[lab-measured] NaBr (Fm-3m, rocksalt, low-temperature limit): elastic constant C44 = 10.6 GPa
[lab-measured] C (diamond, 293 K): elastic constant C44 = 577 GPa
[lab-measured] TiC (cubic, 298 K): elastic constant C44 = 178 GPa
[lab-measured] LiTaO3 (298 K): elastic constant C44 = 96.8 GPa
[lab-measured] Mg3Al2Si3O12 (Ia-3d, pyrope, adiabatic, 298 K): elastic constant C44 = 92 GPa
[lab-measured] LiNbO3 (trigonal, adiabatic, 298 K): elastic constant C44 = 60 GPa
[lab-measured] SiO2 (quartz): elastic constant C44 = 58 GPa
[lab-measured] MnF2 (100 K): elastic constant C44 = 32.08 GPa